Values from experiment

By experiment, one obtains for Ba0.4Sr0.6TiO3 (film, near-epitaxial PLD film on LaAlO3) a unit cell of c = 4.056 Å.

By experiment, one obtains for ErCr3S6 (orthorhombic) a unit cell of b = 10.88 Å.

By experiment, one obtains for Se (gray, 298 K) a unit cell of a = 4.36 Å, c = 4.95 Å.

Measurements on Ce (cubic) yield a unit cell of a = 5.15 Å.

Measurements on LaNi5 (powder, minority phase in La-Mg-Ni alloy) yield a unit cell of a = 5.032 Å.

By experiment, one obtains for ZrSiTe (tetragonal) a unit cell of a = 3.692 Å.

By experiment, one obtains for Al6Fe (orthorhombic) a unit cell of a = 6.492 Å, b = 7.437 Å, c = 8.788 Å.

By experiment, one obtains for Ta0.82Hf0.18C (powder, composition inferred from lattice parameter) a unit cell of a = 4.487 Å.

By experiment, one obtains for Mn2GeO4 (α, olivine type) a unit cell of c = 6.28 Å.

By experiment, one obtains for VOCl2 (orthorhombic) a unit cell of a = 3.842 Å, b = 11.761 Å, c = 3.383 Å.

By experiment, one obtains for Ga2Se3 (α, cubic) a unit cell of a = 5.43 Å.

Measurements on C (carbyne C VIII) yield a unit cell of a = 9.098 Å, c = 14.82 Å.